Laboratory data

formula & method & volume thermal expansion coefficient [10⁻⁶/K] \\
\hline
NaCl (294 K) & experiment & 117 \\
NaAlSi3O8 (albite, 297 to 1023 K) & experiment & 29 \\
PbS (Fm-3m, rocksalt, from cation octahedron volume) & experiment & 66 \\
K3Fe(CN)6 (85 to 290 K) & experiment & 224.4 \\
CaAl2Al2Si2O10(OH)2 (margarite) & experiment & 27.769 \\
KCl (450 K) & experiment & 122.5 \\